Band gap
- disilver telluride: 0.06 eV
- AgAsS₂: 2.08 eV